Measured properties

composition	core-level binding energy (experimental) [eV]
Zr (N2,3, for Zr)	29
Te (3p1/2, for Te)	870.1
La0.85Sr0.15MnO3 (powder, rhombohedral perovskite, O 1s, lattice O2- peak, C 1s at 284.8 eV, for O)	529.31
Mg3Si2O5(OH)4 (serpentine, 1s, for Mg)	1304.9